{"formula": "UO2(NO3)2 (298 K)", "source": "measured", "formation enthalpy [kcal/mol]": -322.5}
{"formula": "K2S5O6", "source": "measured", "formation enthalpy [kcal/mol]": -390.1}
{"formula": "Ca(N3)2 (298 K)", "source": "measured", "formation enthalpy [kcal/mol]": 3.5}
{"formula": "ZnSe (298 K)", "source": "measured", "formation enthalpy [kcal/mol]": -38}
{"formula": "Sb2O3 (A (low-temperature solid), 298 K)", "source": "measured", "formation enthalpy [kcal/mol]": -171}
{"formula": "K4Fe(CN)6(H2O)3", "source": "measured", "formation enthalpy [kcal/mol]": -340.3}
{"formula": "Na2SiO3(H2O)9 (298 K)", "source": "measured", "formation enthalpy [kcal/mol]": -1014.4}
{"formula": "DyBi (Fm-3m, NaCl type)", "source": "measured", "formation enthalpy [kcal/mol]": -45}
{"formula": "MnS (green, I)", "source": "measured", "formation enthalpy [kcal/mol]": -48.8}
{"formula": "Ce3S4 (298 K)", "source": "measured", "formation enthalpy [kcal/mol]": -421.5}
{"formula": "(NH4)2SO3 (298 K)", "source": "measured", "formation enthalpy [kcal/mol]": -212}
{"formula": "MnI2(H2O)2 (298 K)", "source": "measured", "formation enthalpy [kcal/mol]": -201.4}
{"formula": "Hg0.51Li0.49 (β-brass type, 292 K)", "source": "measured", "formation enthalpy [kcal/mol]": -10}
{"formula": "MnO (298 K)", "source": "measured", "formation enthalpy [kcal/mol]": -96}
{"formula": "NiP3 (298 K)", "source": "measured", "formation enthalpy [kcal/mol]": -37.7}
{"formula": "LiAlSi2O6 (β spodumene, 298 K)", "source": "measured", "formation enthalpy [kcal/mol]": -723.4}